Values from experiment

## Eu (Im-3m, bcc, for Eu-Eu, 293 K)
Experimental results
bond length: 3.965 Å

## UO2(NO3)2(H2O)6 (shortest bond, in uranyl group, for U-O)
Experimental results
bond length: 1.75 Å

## TiO2 (Pbca, brookite, longest of 6 unequal bonds, for Ti-O)
Experimental results
bond length: 2.04 Å

## EuS (Fm-3m, NaCl type, for Eu-S)
Experimental results
bond length: 2.98 Å

## HoB2 (P6/mmm, AlB2 type, shortest metal-boron distance, from lattice constants, for Ho-B)
Experimental results
bond length: 2.685 Å

## KTeF5 (for Te-F)
Experimental results
bond length: 1.94 Å

## Ag (fcc, for Ag-Ag)
Experimental results
bond length: 2.88 Å

## AsSbU (P4/nmm, Cu2Sb type, for U-As)
Experimental results
bond length: 2.93 Å

## ZrN (Fm-3m, NaCl type, for Zr-N)
Experimental results
bond length: 2.29 Å

## Ga2Se3 (defect ZnS type, for Ga-Se)
Experimental results
bond length: 2.351 Å

## LiNbO3 (shorter of two Nb-O bond lengths, for Nb-O)
Experimental results
bond length: 1.89 Å

## CuAgSe (eucairite, for Ag-Ag)
Experimental results
bond length: 2.96 Å

## KI (for K-I)
Experimental results
bond length: 3.525 Å

## Ni3S2 (α (low temperature, hR5), for Ni-S)
Experimental results
bond length: 2.27 Å

## CoPdO2 (R-3m, delafossite, for Pd-Pd)
Experimental results
bond length: 2.83 Å

## K2PdCl4 (for Pd-Cl)
Experimental results
bond length: 2.3 Å